BaTiO3 was studied experimentally, and its ferroelectric Curie temperature equals 126 °C. As measured, (KNbO3)0.19(LiNbO3)0.227(BaNb2O6)0.583 (TPTB (tungsten bronze type)) is found to have a ferroelectric Curie temperature of 493 °C. As measured, Sr0.48Ba0.52Nb2O6 is found to have a ferroelectric Curie temperature of 116 °C. As measured, K4Fe(CN)6(H2O)3 is found to have a ferroelectric Curie temperature of -24 °C.